Experimental results

- Li0.8Zn0.1Fe1.25Mn0.02Ti0.7Al0.15O4 (ceramic): Curie temperature (experimental) 172 °C